Experimental results

## LiAlSi2O6 (spodumene, isotropic aggregate value, 298 K)
Experimental results
shear modulus: 72 GPa

## NaF
Experimental results
shear modulus: 31 GPa

## SiO2 (amorphous, vitreous silica, less than 100 ppm water, 200 K)
Experimental results
shear modulus: 31 GPa

## Mg1.89Si0.97O4H0.33 (Fd-3m, ringwoodite, hydrous, Voigt-Reuss-Hill average from single-crystal constants)
Experimental results
shear modulus: 107 GPa

## Al2O3 (ceramic, 99.5% alumina, specific gravity 3.89)
Experimental results
shear modulus: 152 GPa

## KZnF3 (Pm-3m, cubic perovskite, Hill average of measured single-crystal elastic constants, 295 K)
Experimental results
shear modulus: 39 GPa